Measured properties

formula	vacancy migration energy (experimental) [eV]
Bi3.15Nd0.85Ti3O12 (ceramic, relaxation activation energy of oxygen vacancy hopping, for O)	0.94
W (Im-3m, bcc)	1.8
W (bcc)	1.7
Ag0.9125Zn0.0875 (activation energy of annealing after quenching)	0.62
Ag0.67Zn0.33 (α)	0.54
Si (n-type)	0.18
BaF2 (for F)	0.57
Fe (α)	0.76
LiBr (approximate, extrinsic range, for Li)	0.4
BaF2 (oxygen-doped (BaF2-BaO), from mobility times T, for F, 423 to 973 K)	0.56
NaCl (cation vacancy, for Na)	0.74
NaCl (for Na, 823 to 953 K)	0.78
PbCl2 (for Cl)	0.2
MgO (activation energy of effective vacancy mobility, no 1/T in prefactor, for Mg)	2.13
Si (2- charge state, n-type)	0.18
C (Fd-3m, diamond, neutral vacancy)	2.3